Measured properties

NaAlSi3O8 (low albite, x2 parallel to b, x1 perpendicular to b and c) was studied experimentally, and its elastic constant C66 equals 33.5 GPa. CaMgSiO4 (monticellite (olivine), 298 K) was studied experimentally, and its elastic constant C66 equals 59.2 GPa. As measured, ZnO is found to have an elastic constant C66 of 44.3 GPa. CaMgSiO4 (monticellite (olivine), 298 K) was studied experimentally, and its elastic constant C66 equals 59.2 GPa. As measured, Mg2SiO4 (forsterite) is found to have an elastic constant C66 of 81 GPa. SrMoO4 (tetragonal) was studied experimentally, and its elastic constant C66 equals 47.5 GPa. As measured, Mg (hexagonal, 298 K) is found to have an elastic constant C66 of 16.9 GPa. BaSO4 (barite, 298 K) was studied experimentally, and its elastic constant C66 equals 27.4 GPa. As measured, Mg0.84Fe0.16SiO3 (orthorhombic) is found to have an elastic constant C66 of 78.5 GPa. As measured, SiC (α, 298 K) is found to have an elastic constant C66 of 204 GPa. As measured, Ni0.50Mn0.284Ga0.216 (5M martensite, pseudo-tetragonal) is found to have an elastic constant C66 of 45 GPa. MgSiO3 (enstatite (orthorhombic)) was studied experimentally, and its elastic constant C66 equals 81.6 GPa.